Laboratory data

compound	piezoelectric coefficient d15 (experimental) [pC/N]
CdSe	-10.5
(Pb(Mg0.3333Nb0.6667)O3)0.67(PbTiO3)0.33 (domain-engineered, 298 K)	146
PbMg0.193Nb0.387Ti0.42O3 (tetragonal, single-domain, 298 K)	131
Pb0.988(Ti0.48Zr0.52)0.976Nb0.024O3 (ceramic, perovskite, tetragonal, poled)	584
LiNbO3 (trigonal 3m, 298 K)	69
CdSe (6mm, 298 K)	-10.51
LiNbO3	70
KB5O8(H2O)4	9.5
BaTiO3 (ceramic, poled, typical value)	260
LiH3(SeO3)2	-46.6
BaTiO3 (ceramic, perovskite, tetragonal, poled)	260
Ba2TiSi2O8 (fresnoite, tetragonal)	28
BaTiO3 (ceramic, poled ceramic)	250
SrBi2Nb1.9V0.1O9 (ceramic, ordinarily fired, unoriented)	15.2
BaTiO3 (point group 4mm)	587
CdS (hexagonal, class 6mm)	-14